| Compound | Gap (eV) |
|---|---|
| LaOCuS | 3.1 |
| MgDy2S4 | 2.38 |